YBa2Cu3O7 (p-type) | lab-measured | superconducting temperature 92 K
Nb0.062Mo0.251Re0.202Ru0.374Rh0.110 (hcp) | lab-measured | superconducting temperature 6.51 K